Values from experiment

By experiment, one obtains for Ta (bcc, mean of literature values, for C) an activation energy of diffusion of 1.8 eV. Measurements on Si (interstitial oxygen, for O, 543 to 973 K) yield an activation energy of diffusion of 2.53 eV. By experiment, one obtains for SiC (β, for C, 2173 to 2473 K) an activation energy of diffusion of 8.7 eV. Measurements on PbSe (in vacuum, for Se, 923 to 1073 K) yield an activation energy of diffusion of 1.2 eV. Measurements on NaCl (saturation diffusion coefficient, for Pb, 621 to 826 K) yield an activation energy of diffusion of 0.99 eV. Measurements on Si (singly negative defect contribution to intrinsic diffusivity, for Sb) yield an activation energy of diffusion of 4 eV. Measurements on LiF (for Li, 923 to 1073 K) yield an activation energy of diffusion of 1.9 eV. By experiment, one obtains for ZnS (F-43m, zinc blende, 0.5 atm S2 vapor, for S) an activation energy of diffusion of 2.2 eV. By experiment, one obtains for Ti0.9Cr0.1 (beta, for Cr, 1198 to 1473 K) an activation energy of diffusion of 1.7432 eV. By experiment, one obtains for Ag (fcc, for Ag) an activation energy of diffusion of 1.9 eV. Measurements on Si (amorphous, film, undoped a-Si:H, 9.4 at.% H, for H) yield an activation energy of diffusion of 1.52 eV. By experiment, one obtains for GaAs (for Se, 1273 to 1473 K) an activation energy of diffusion of 4.16 eV. Measurements on GaSb (component II, for Fe, 773 to 923 K) yield an activation energy of diffusion of 2.3 eV. Measurements on Si (transient-enhanced diffusion after ion implantation, for B) yield an activation energy of diffusion of 1.8 eV. By experiment, one obtains for SiO2 (amorphous, fused silica, water diffusion, for H2O) an activation energy of diffusion of 0.79 eV. Measurements on NaCl (saturation value, fully associated complexes; simultaneous with Cd, for Pb, 620 to 842 K) yield an activation energy of diffusion of 0.982 eV. Measurements on Ti (P63/mmc, α, dilute, for N, 1173 to 1843 K) yield an activation energy of diffusion of 1.96 eV. Measurements on Ag (lattice self-diffusion, for Ag) yield an activation energy of diffusion of 1.99 eV. Measurements on V (Im-3m, bcc, for N) yield an activation energy of diffusion of 1.477 eV. Measurements on Sn (I41/amd, white tin, for Cu, along a) yield an activation energy of diffusion of 0.344 eV. Measurements on AgBr (for Mn, 623 to 688 K) yield an activation energy of diffusion of 1.93 eV. By experiment, one obtains for Si (interstitial mechanism, for H) an activation energy of diffusion of 0.48 eV. By experiment, one obtains for CdO (small crystals and pressed pellets, for O, 903 to 1128 K) an activation energy of diffusion of 4 eV. Measurements on Cu (for Cu) yield an activation energy of diffusion of 2.15 eV. Measurements on Al2O3 (sapphire, for Al) yield an activation energy of diffusion of 5 eV. Measurements on Fe (α, for Fe) yield an activation energy of diffusion of 2.87 eV. Measurements on CdS (for Ag) yield an activation energy of diffusion of 0.63 eV. By experiment, one obtains for Si (for Al) an activation energy of diffusion of 3.41 eV. Measurements on InAs (for As) yield an activation energy of diffusion of 4.45 eV. By experiment, one obtains for Au5Al2 (approximate, from intermetallic layer growth; techniques not mutually consistent, for Au, 594 to 672 K) an activation energy of diffusion of 0.97 eV. Measurements on SiO2 (amorphous, molecular hydrogen in fused silica, for H2) yield an activation energy of diffusion of 0.45 eV. Measurements on PbSe (undoped, congruently subliming composition, for Pb, 673 to 1073 K) yield an activation energy of diffusion of 0.83 eV.